Experimental results

Q: What superconducting temperature has been measured for DyBa2Cu3O7 (nominal O7)?
A: 92 K.

Task: give the experimental result for Nb3Ge (amorphous, film, approximate; sputtered onto room-temperature substrate).
Answer: superconducting temperature 3.3 K

Q: What superconducting temperature has been measured for Ba2YCu3O6.6 (polycrystal, approximate plateau value for oxygen content 6.6-6.7, orthorhombic, oxygen removed by Zr-gettered anneal)?
A: 60 K.

Task: give the experimental result for TbMo6S8 (Chevrel).
Answer: superconducting temperature 2.05 K

Task: give the experimental result for MgB2 (film, best films, transition width 0.5 K).
Answer: superconducting temperature 35 K

Task: give the experimental result for Sr2RuO4 (tetragonal layered).
Answer: superconducting temperature 1.5 K

Task: give the experimental result for Ca0.5Na0.5Fe2As2 (122, approximate).
Answer: superconducting temperature 20 K

Task: give the experimental result for SiV2.7Zr0.3 (Pm-3n, A15).
Answer: superconducting temperature 13.2 K

Task: give the experimental result for Zn (crystalline bulk element, uncharged).
Answer: superconducting temperature 0.85 K

Task: give the experimental result for PdH (approximate value).
Answer: superconducting temperature 9 K

Q: What superconducting temperature has been measured for ReW (P42/mnm, D8_b)?
A: 5.2 K.

Q: What superconducting temperature has been measured for TlV6S8 (P63, polycrystal, Nb3Te4 type, approximate, from specific heat)?
A: 2.5 K.

Task: give the experimental result for La1.85Sr0.15CuO4 (transition midpoint; nominal O4).
Answer: superconducting temperature 38 K

Q: What superconducting temperature has been measured for V3Ga?
A: 16.5 K.

Q: What superconducting temperature has been measured for Rh17S15 (Pm-3m, miassite, equal-entropy estimate)?
A: 5.27 K.

Task: give the experimental result for Ho1.2Mo6Se8 (Chevrel phase, upper end of transition width, zero pressure).
Answer: superconducting temperature 6.1 K

Task: give the experimental result for La2NiGe3 (P6/mmm, polycrystal, AlB2-derived hexagonal, approximate, resistive midpoint).
Answer: superconducting temperature 0.45 K

Task: give the experimental result for Sc0.17125Zr0.17125Nb0.17125Ta0.17125Rh0.1575Pd0.1575 (Pm-3m, CsCl type).
Answer: superconducting temperature 6.2 K

Q: What superconducting temperature has been measured for Ta0.2233Nb0.2233V0.2233Hf0.11Zr0.11Ti0.11 (bcc)?
A: 4.3 K.

Q: What superconducting temperature has been measured for YBa2Cu3O7 (oxygen content printed as 7-x)?
A: 93 K.

Task: give the experimental result for Ge2Y (C_c).
Answer: superconducting temperature 3.8 K

Q: What superconducting temperature has been measured for U0.9755Th0.0245Be13 (zero field)?
A: 0.649 K.

Q: What superconducting temperature has been measured for CeCu2Si2 (nominal 10 at.% Cu excess, maximum of series)?
A: 0.684 K.

Q: What superconducting temperature has been measured for ZrS (Fm-3m, NaCl type)?
A: 3.3 K.

Q: What superconducting temperature has been measured for Tl2Ba2CaCu2O8 (nominal ideal oxygen content)?
A: 110 K.

Q: What superconducting temperature has been measured for Bi2Sr2CaCu2O8 (Bi-2212, approximate, prepared in air, overdoped with excess oxygen)?
A: 80 K.

Task: give the experimental result for Co3Th7 (P63mc, D10_2).
Answer: superconducting temperature 1.83 K

Q: What superconducting temperature has been measured for Y2O2Bi (polycrystal, nominal O content 1.7 per formula, excess O incorporated)?
A: 2.12 K.

Q: What superconducting temperature has been measured for K3C60 (approximate)?
A: 18 K.

Task: give the experimental result for Tl2Ba2Ca2Cu3O10 (polycrystal, Tl-2223, nominal formula).
Answer: superconducting temperature 118 K

Q: What superconducting temperature has been measured for InSb (like A5, metastable, quenched from 170 kbar into liquid nitrogen)?
A: 4.8 K.

Task: give the experimental result for YbMo6S8 (Chevrel phase).
Answer: superconducting temperature 9 K